{"formula": "Cd (100 K)", "source": "measured", "linear thermal expansion coefficient [10⁻⁶/K]": 27}
{"formula": "Pu (γ, face-centered orthorhombic, 483 to 583 K)", "source": "measured", "linear thermal expansion coefficient [10⁻⁶/K]": 35}
{"formula": "Ba (500 K)", "source": "measured", "linear thermal expansion coefficient [10⁻⁶/K]": 25}
{"formula": "YB2 (along c, 300 to 900 K)", "source": "measured", "linear thermal expansion coefficient [10⁻⁶/K]": 8.5}
{"formula": "LiTaO3 (R3c, congruent composition, along a, 300 K)", "source": "measured", "linear thermal expansion coefficient [10⁻⁶/K]": 12}
{"formula": "NdBa0.5Sr0.5Co1.9Cu0.1O5.37 (P4/mmm, ceramic, tetragonal double perovskite, mean, in air, 873 to 1173 K)", "source": "measured", "linear thermal expansion coefficient [10⁻⁶/K]": 28}
{"formula": "ZnS (hexagonal, in the basal plane, 573 to 1173 K)", "source": "measured", "linear thermal expansion coefficient [10⁻⁶/K]": 7.8}
{"formula": "V (286 to 1373 K)", "source": "measured", "linear thermal expansion coefficient [10⁻⁶/K]": 11}
{"formula": "Be (polycrystal, S-200FH grade beryllium, 300 K)", "source": "measured", "linear thermal expansion coefficient [10⁻⁶/K]": 11}
{"formula": "In (average over axes, 200 K)", "source": "measured", "linear thermal expansion coefficient [10⁻⁶/K]": 28}
{"formula": "Nb (298 K)", "source": "measured", "linear thermal expansion coefficient [10⁻⁶/K]": 7.1}
{"formula": "Th (373 K)", "source": "measured", "linear thermal expansion coefficient [10⁻⁶/K]": 12}
{"formula": "CaCO3 (aragonite, along c, 298 K)", "source": "measured", "linear thermal expansion coefficient [10⁻⁶/K]": 34}
{"formula": "Np (P4212, β, 99.97% purity, 550 K)", "source": "measured", "linear thermal expansion coefficient [10⁻⁶/K]": 43}
{"formula": "Mg (800 K)", "source": "measured", "linear thermal expansion coefficient [10⁻⁶/K]": 35}
{"formula": "Na (recommended values, 100 K)", "source": "measured", "linear thermal expansion coefficient [10⁻⁶/K]": 45}
{"formula": "Al2O3 (ceramic, hot pressed)", "source": "measured", "linear thermal expansion coefficient [10⁻⁶/K]": 8.1}
{"formula": "As2Se3 (amorphous)", "source": "measured", "linear thermal expansion coefficient [10⁻⁶/K]": 19}
{"formula": "Cu (mean from 0 °C, 273.15 to 573.15 K)", "source": "measured", "linear thermal expansion coefficient [10⁻⁶/K]": 17}
{"formula": "MgO", "source": "measured", "linear thermal expansion coefficient [10⁻⁶/K]": 9.5}
{"formula": "Si (291 to 1223 K)", "source": "measured", "linear thermal expansion coefficient [10⁻⁶/K]": 3.5}
{"formula": "KH2AsO4 (KDP type, along a, 223 to 323 K)", "source": "measured", "linear thermal expansion coefficient [10⁻⁶/K]": 24}
{"formula": "TiB2", "source": "measured", "linear thermal expansion coefficient [10⁻⁶/K]": 8.3}
{"formula": "Ti4AlN2.9 (413 MAX phase, along c)", "source": "measured", "linear thermal expansion coefficient [10⁻⁶/K]": 8.8}